Experimental results

## Mo (isothermal, 293 K)
Measured results
elastic constant C12: 176 GPa

## TiC (298 K)
Measured results
elastic constant C12: 113 GPa

## GaP
Measured results
elastic constant C12: 62.03 GPa

## Al2O3 (R-3c, corundum, 298 K)
Measured results
elastic constant C12: 162 GPa

## CsBr (180 K)
Measured results
elastic constant C12: 9.58 GPa

## AgMg (beta', 77 K)
Measured results
elastic constant C12: 59.3 GPa

## C (Fd-3m, diamond)
Measured results
elastic constant C12: 130 GPa

## Si (adiabatic, 298 K)
Measured results
elastic constant C12: 63.9 GPa

## Nb (cubic, 300 K)
Measured results
elastic constant C12: 134.5 GPa

## Nb (Im-3m, bcc, 298 K)
Measured results
elastic constant C12: 132.9 GPa

## Al2O3 (rhombohedral)
Measured results
elastic constant C12: 162.3 GPa

## Na (195 K)
Measured results
elastic constant C12: 6.4 GPa